- CsFeF4 (for Fe, 4.2 K): quadrupole splitting (experimental) 1.5 mm/s
- Zn0.7Mg0.15Fe0.15Al2O4 (spinel, octahedral Fe3+, for Fe, 298 K): quadrupole splitting (experimental) 0.78 mm/s
- K3IrBr6 (for Ir, 4.2 K): quadrupole splitting (experimental) 0.4 mm/s
- Fe1.05Te (unperturbed Fe1 sites far from excess Fe2, four-doublet fit, for Fe, 298 K): quadrupole splitting (experimental) 0.18 mm/s